Laboratory data

composition, source, melting point [°C]
ZnGeP2 (or peritectic or liquidus temperature), lab-measured, 1020
Sn (99.8% purity), lab-measured, 232
WOF4, lab-measured, 101
Pt0.664Rh0.239Ru0.097 (solidus), lab-measured, 1880
CsO2, lab-measured, 557
Li2BeF4, lab-measured, 457
"S (α, orthorhombic)", lab-measured, 113
Fe3Si, lab-measured, 1300